Measured properties

compound & method & bond length [Å] \\
\hline
Al2Th (P6/mmm, powder, AlB2 type, for Th-Al) & experiment & 3.3 \\
NiO (NaCl type, for Ni-O) & experiment & 2.1 \\
(NH4)2H2P2O7 (external oxygen E2, for P-O) & experiment & 1.5 \\
Na2SiO3 (Cmc21, average, for Na-O) & experiment & 2.4 \\
SiC (β, nominal value, for Si-C) & experiment & 1.9 \\
YScS3 (Pna21, orthorhombic, shortest of several Sc-S distances, for Sc-S) & experiment & 2.5 \\
Tl0.5Pb0.5Sr2Ca2Cu3O9 (tetragonal, middle CuO2 sheet, for Cu-O) & experiment & 1.9 \\
Fe3(SO4)4(H2O)14 (P-1, roemerite, Fe(1)-O(10), Fe2+ site, for Fe-O) & experiment & 2.1 \\
CrCl2 (Pnnm, for Cr-Cl) & experiment & 2.4 \\
C (P63/mmc, graphite, within a layer, for C-C) & experiment & 1.4 \\
Mg2Si2O6 (P21/c, primitive clinopyroxene (clinoenstatite), mean of 4, SiA site, for Si-O) & experiment & 1.6 \\
Pb0.977Ba0.013Sr0.010SO4 (anglesite, mean over sulphate tetrahedron, for S-O) & experiment & 1.5 \\
Al2Si2O5(OH)4 (dickite, mean over octahedral Al(2)-O,OH, for Al-O) & experiment & 1.9 \\
C (P63/mmc, 2H hexagonal diamond (lonsdaleite), for C-C) & experiment & 1.5 \\
Na2S2 (P63/mmc, β, Li2O2 type, for S-S) & experiment & 2.1 \\
Sc3NiC4 (Sc(1) site, for Sc-C) & experiment & 2.4 \\
Er2Si2O7 (P21/c, monoclinic, P21/b, average over 6-coordinate Er site, for Er-O) & experiment & 2.3 \\
HfSiO4 (I41/amd, hafnon, zircon type, longer 4 of 8 bonds, for Hf-O) & experiment & 2.3 \\
LiI (Fm-3m, NaCl structure, for Li-I, 298 K) & experiment & 3 \\
Cr2NiO4 (Fd-3m, spinel, for Cr-O) & experiment & 2 \\
CsUF6 (mean, 12-coordinated Cs, for Cs-F) & experiment & 3.1 \\
N3P3Br6 (Pnma, N(2)-P(2), for N-P) & experiment & 1.6 \\
CuBr (F-43m, sphalerite (B3), for Cu-Br) & experiment & 2.5 \\
Cu(NH3)4(CuI2)2 (P-1, Cu(I) site, shortest of four distances, for Cu-I) & experiment & 2.6 \\
K2Cu(ZrF6)2(H2O)6 (bridging F, longer, for Zr-F) & experiment & 2.2 \\
K4Nb6Cl18 (C2/m, within Nb6 cluster, for Nb-Nb) & experiment & 2.9 \\
Pa (for Pa-Pa, 298 K) & experiment & 3.2 \\
Er (P63/mmc, hcp, for Er-Er, 293 K) & experiment & 3.5 \\
Zn(NH3)4(I3)2 (for Zn-N) & experiment & 2 \\
Tc (to 6 neighbours in adjacent layers, for Tc-Tc, 298 K) & experiment & 2.7 \\
Bi2MoO6 (γ (koechlinite), shortest Mo-O in distorted octahedron, for Mo-O) & experiment & 1.8 \\
CsCa2Nb3O10 (Dion-Jacobson layered perovskite, average over eight Cs-O bonds, for Cs-O) & experiment & 3.2 \\